Laboratory data

compound, source, density [g/cm³]
"YbSF (P63/mmc, hexagonal β)", lab-measured, 6.58
"Al2SiO5 (sillimanite, specific gravity)", lab-measured, 3.23